Laboratory data

Experiments find that MgH2 (P42/mnm, rutile, for Mg-H) has a bond length of 1.9 Å.

Experiment gives GdB2 (P6/mmm, AlB2 type, shortest metal-boron distance, from lattice constants, for Gd-B) a bond length of 2.7 Å.

Experiment gives TiCl2 (P-3m1, for Ti-Cl) a bond length of 2.5 Å.

Experiment gives AgBiO3 (R-3, powder, ilmenite-type, shorter of two distances, for Bi-O, 296 K) a bond length of 2.1 Å.

Experiment gives BaIrO3 (C2/m, 5H, mean over Ir1 octahedron, for Ir-O, 298 K) a bond length of 2 Å.

Experiments find that K3Sb (K site with three Sb neighbours, for K-Sb) has a bond length of 3.5 Å.

Experiments find that Ag2CrO4 (Pnma, one of three listed Cr-O distances, for Cr-O) has a bond length of 1.7 Å.

Experiment gives NaAlSi3O8 (low albite, mean over T2m tetrahedron, Amelia, for Si-O) a bond length of 1.6 Å.

Experiments find that PdF2 (P42/mnm, rutile, for Pd-F) has a bond length of 2.2 Å.

Experiments find that Nb3Ga (Pm-3n, A15, for Nb-Nb) has a bond length of 2.6 Å.

Experiment gives CuInSe2 (I-42d, chalcopyrite, for In-Se) a bond length of 2.6 Å.

Experiment gives Nb3Cl5O2 (Pnnm, Nb2-O within cluster unit, edge-bridging, for Nb-O, 295 K) a bond length of 2 Å.

Experiments find that BaNaB9O15 (average over the Ba coordination shell, for Ba-O) has a bond length of 3 Å.

Experiment gives Ir3Si (for Ir-Si) a bond length of 2.4 Å.

Experiment gives Al2SiO5 (Pnma, sillimanite, for Si-O) a bond length of 1.6 Å.

Experiments find that RbH3(SeO3)2 (P212121, I, Se(2)-O(2) bond, for Se-O, 298 K) has a bond length of 1.7 Å.